Experimental results

In the laboratory, ZnTe (F-43m, zincblende, 298 K) shows a zone-centre LO phonon of 210 cm⁻¹. According to lab measurements, ZnO (film, A1, film on NiSi/Si, unannealed, 298 K) has a zone-centre LO phonon of 575.7 cm⁻¹. According to lab measurements, ZnO (P63mc, wurtzite, E1, 298 K) has a zone-centre LO phonon of 586 cm⁻¹.